Measured properties

Q: What magnetic order has been measured for Cs3MnCl5 (I4/mcm, Cs3CoCl5 type)?
A: antiferromagnetic.

Task: give the experimental result for Gd2Ti2O7 (propagation vector 1/2 1/2 1/2, fully ordered below 0.7 K).
Answer: magnetic order antiferromagnetic

Q: What magnetic order has been measured for Fe2O3 (R-3c, α (hematite, corundum structure), below the Morin transition at 263 K)?
A: antiferromagnetic.

Q: What magnetic order has been measured for Dy (low-temperature phase, moments along a axis)?
A: ferromagnetic.

Q: What magnetic order has been measured for Zn0.95Co0.05O (film, PLD film from alternating metal targets)?
A: ferromagnetic.

Task: give the experimental result for Cr0.934Ru0.066.
Answer: magnetic order antiferromagnetic

Q: What magnetic order has been measured for La0.72Ca0.28MnO3 (ceramic, nominal La2/3Ca1/3MnO3, analysed x=0.28)?
A: ferromagnetic.

Task: give the experimental result for MnO (rocksalt, spins ferromagnetic in (111) planes, adjacent planes antiparallel).
Answer: magnetic order antiferromagnetic

Task: give the experimental result for La1.2Sr1.8Mn2O7 (I4/mmm, ceramic, Sr3Ti2O7 type).
Answer: magnetic order ferromagnetic

Task: give the experimental result for Fe0.518Rh0.482.
Answer: magnetic order ferromagnetic

Task: give the experimental result for Ni52Mn25Ga23 (martensite, 333 K).
Answer: magnetic order ferromagnetic

Q: What magnetic order has been measured for Cr0.94Fe0.055Mn0.005 (cubic)?
A: antiferromagnetic.